Task: give the experimental result for Zn0.795Mg0.205O (film, Al-doped (from 2 wt% Al2O3 ZnO target), n-type, co-sputtered, Tauc plot, 298 K).
Answer: optical gap 3.9 eV

Q: What optical gap has been measured for ZnO (film, approximate; excitonic absorption edge, c-axis film on a-plane sapphire, optical transmittance, 298 K)?
A: 3.31 eV.